Laboratory data

formula & method & Poisson's ratio \\
\hline
Pr & experiment & 0.289 \\
PbF2 & experiment & 0.335 \\
KF (Fm-3m, rock salt, from stiffness constants, along [100]) & experiment & 0.18 \\
InP & experiment & 0.36 \\
BeAl2O4 (alexandrite (chrysoberyl), Cr-doped) & experiment & 0.3 \\
SrCl2 (Fm-3m, fluorite, Hill average from single-crystal constants, 300 K) & experiment & 0.328 \\
Cu (polycrystal, rolled) & experiment & 0.34 \\
Zr (polycrystal, annealed high-purity rod, 293 K) & experiment & 0.34 \\
Pb0.99Ti0.99Mn0.01O2.99 (ceramic, tetragonal perovskite, 97.4% dense) & experiment & 0.22 \\
SiO2 (amorphous, 298 K) & experiment & 0.2 \\
Ge (-S12/S11 from single-crystal elastic constants, along [100], 298 K) & experiment & 0.25 \\
BN (polycrystal, cubic, 298 K) & experiment & 0.12 \\